CuI was studied experimentally, and its melting point equals 600 °C. BeB2 was studied experimentally, and its melting point equals 1970 °C. KNO3 was studied experimentally, and its melting point equals 333.7 °C. Ag3AsS3 (R3c, proustite) was studied experimentally, and its melting point equals 490 °C. As measured, Pt0.909Rh0.091 (solidus) is found to have a melting point of 1820 °C. As measured, GaSb (F-43m, zinc-blende) is found to have a melting point of 709.6 °C. As measured, Al2O3 (sapphire) is found to have a melting point of 2020 °C. Co2P (orthorhombic) was studied experimentally, and its melting point equals 1386 °C.